Measured properties

[measured] LaAg0.32Au0.68Sb2 (powder): unit cell = a = 4.42 Å, c = 10.57 Å
[measured] Ga (α): unit cell = a = 4.52 Å, b = 7.66 Å, c = 4.53 Å
[measured] Pd2Si (P-62m, Fe2P type (C22), Pd-rich limit): unit cell = c = 3.43 Å
[measured] Fe0.975Sb0.025 (α-Fe solid solution, bcc, Sb-saturated at 600 C, 5.3 wt% Sb): unit cell = a = 2.88 Å
[measured] Bi2MoO6 (bismuth layered perovskite, orthorhombic cell, 298 K): unit cell = c = 16.24 Å
[measured] Ga2Se3 (F-43m, zincblende, defect structure): unit cell = a = 5.44 Å
[measured] Yb5Ga2Sb6 (orthorhombic): unit cell = b = 22.93 Å
[measured] La3Ge1.48Se7 (hexagonal): unit cell = a = 10.77 Å, c = 6.08 Å
[measured] Sr(Co0.33Sb0.67)O3 ((NH4)3FeF6 type ordered perovskite): unit cell = a = 7.99 Å
[measured] PuO (face-centred cubic): unit cell = a = 4.96 Å
[measured] SrAl4 (I4/mmm, D1_3): unit cell = a = 4.45 Å
[measured] (Cr0.48Fe0.52)1.26Sb (P63/mmc, partially filled Ni2In type): unit cell = a = 4.17 Å, c = 5.37 Å